As measured, CoFe2O4 (along [100], 298 K) is found to have a saturation magnetostriction of -670 10⁻⁶.

As measured, Fe (bcc, along [100], 298 K) is found to have a saturation magnetostriction of 21 10⁻⁶.

Fe76Mn4P13C7 (amorphous, melt-quenched ribbon, 298 K) was studied experimentally, and its saturation magnetostriction equals 21 10⁻⁶.

As measured, NiFe2O4 (typical value) is found to have a saturation magnetostriction of -26 10⁻⁶.

Fe74Cr3Ru3P13C7 (amorphous, melt-quenched ribbon, 298 K) was studied experimentally, and its saturation magnetostriction equals 16 10⁻⁶.

As measured, Tb (hexagonal single-crystal coefficient lambda(gamma,2), 0 K value from data to 4.2 K, in the basal plane, 0 K) is found to have a saturation magnetostriction of 8700 10⁻⁶.

Fe (along [100]) was studied experimentally, and its saturation magnetostriction equals 25 10⁻⁶.

Fe0.942Si0.058 (3 wt% Si) was studied experimentally, and its saturation magnetostriction equals 8 10⁻⁶.

CoFe2O4 (ceramic, sintered, highest value reached) was studied experimentally, and its saturation magnetostriction equals -197 10⁻⁶.

Co0.6Fe0.4 (300 K) was studied experimentally, and its saturation magnetostriction equals 68 10⁻⁶.

Fe0.612Ni0.388 (fcc, along [111]) was studied experimentally, and its saturation magnetostriction equals 26 10⁻⁶.

As measured, Fe2O3 (powder, γ, cubic spinel structure) is found to have a saturation magnetostriction of -5 10⁻⁶.

Fe (polycrystal, fibre-textured wire, no tension, longitudinal) was studied experimentally, and its saturation magnetostriction equals -4 10⁻⁶.

(Fe0.83Ga0.17)99.9Tb0.1 (directionally solidified, (100)-oriented, trace Tb doping, along [100]) was studied experimentally, and its saturation magnetostriction equals 255 10⁻⁶.

As measured, Fe65Co19Ga16 (along [100]) is found to have a saturation magnetostriction of 10 10⁻⁶.

MnFe2O4 (polycrystal, non-oriented polycrystal, 298 K) was studied experimentally, and its saturation magnetostriction equals -5 10⁻⁶.